Reported measurements

compound & method & thermal conductivity [W/(m K)] \\
\hline
W (400 K) & experiment & 170 \\
Si (high purity, 100 K) & experiment & 884 \\
Pr (polycrystal, 80 K) & experiment & 6.9 \\
Cr (from heat flux at 100 K/cm gradient) & experiment & 94 \\
ZnSe (F-43m, cubic, undoped) & experiment & 18 \\
Fe0.923Si0.077 (approximate, composition from weight percent, 273 K) & experiment & 20 \\
Cu (173 K) & experiment & 407 \\
K2Bi8S13 (polycrystal) & experiment & 2.8 \\
Cu0.706Zn0.294 (cartridge brass, 70/30 by weight, 300 K) & experiment & 110 \\
Ce (1000 K) & experiment & 22 \\
PbTe0.997I0.003 (Fm-3m, rock salt, total, n-type, approximate, 298 K) & experiment & 3.4 \\
SiO2 (low quartz, along c, 298 K) & experiment & 10 \\
Pt (fcc) & experiment & 71 \\
NaCl & experiment & 6.5 \\
SiO2 (amorphous, vitreous silica, 223 K) & experiment & 1.2 \\
In0.914Pb0.086 (approximate, alloy composition given in wt%, 77 K) & experiment & 24 \\
Cd (in the basal plane, 150 K) & experiment & 108 \\
Al2O3 (ceramic, 99.9% alumina, transparent grade, 673 K) & experiment & 13 \\
Zr (300 K) & experiment & 23 \\
SiC (highest attained value, 300 K) & experiment & 270 \\
SiO2 (α-cristobalite, approximate value, 298 K) & experiment & 6 \\
V (273 K) & experiment & 31 \\
BN (ceramic, hot-pressed, parallel to pressing direction, 973 K) & experiment & 13 \\
MoSi2 (heating-element material, 293 K) & experiment & 63 \\
Be3Al2Si6O18 (beryl, mineral, 273 K) & experiment & 8.4 \\
CaSO4 (anhydrite, along a, 298 K) & experiment & 5.6 \\
ThO2 (ceramic, 1273 K) & experiment & 3.3 \\
CdGeAs2 (I-42d, chalcopyrite) & experiment & 6.7 \\
Pb (solid at the melting point) & experiment & 30 \\
Al (solid near melting point) & experiment & 213 \\
Na (77 K) & experiment & 137 \\
MoSi2 (ceramic, dense, fine-grained, typical value, 298 K) & experiment & 60 \\